As measured, CoBr2 (CdX2 type (layered), for Co-Br) is found to have a bond length of 2.63 Å. ZrH2 (CaF2 type, for Zr-H) was studied experimentally, and its bond length equals 2.076 Å. Sr2MnGaO5.13 (equatorial Mn-O, for Mn-O) was studied experimentally, and its bond length equals 1.9222 Å. Cu(SeO2OH)2 (P21/c, shortest Se-O, to O(2), for Se-O) was studied experimentally, and its bond length equals 1.665 Å. As measured, Hg2.82AsF6 (within mercury chains, for Hg-Hg) is found to have a bond length of 2.66 Å. KAlSi3O8 (microcline, mean of 8 K-O, for K-O) was studied experimentally, and its bond length equals 2.92 Å. As measured, Na2B4O7 (6-coordinate Na sites, for Na-O) is found to have a bond length of 2.48 Å. As measured, Ca1.13Fe0.87SiO4 (Pnma, olivine, mean of SiO4 tetrahedron, for Si-O) is found to have a bond length of 1.629 Å. As measured, YTaO4 (M' (monoclinic), shortest in distorted octahedron, for Ta-O) is found to have a bond length of 1.86 Å. As measured, MnF2 (mean metal-anion distance, for Mn-F) is found to have a bond length of 2.12 Å. K (Im-3m, bcc, for K-K, 5 K) was studied experimentally, and its bond length equals 4.525 Å. ZnPS3 (C2/m, for P-P) was studied experimentally, and its bond length equals 2.188 Å. As measured, CoF2 (mean M-X distance, for Co-F) is found to have a bond length of 2.04 Å. As measured, Y2Mo2O7 (Fd-3m, pyrochlore, Y-O2 pair, average structure, for Y-O, 300 K) is found to have a bond length of 2.214 Å. ZrSiO4 (I41/amd, zircon, 4 shorter of 8 bonds, for Zr-O) was studied experimentally, and its bond length equals 2.13 Å. As measured, Y(Rh0.5Ru0.5)4B4 (I41/acd, LuRu4B4 type, for B-B) is found to have a bond length of 1.45 Å.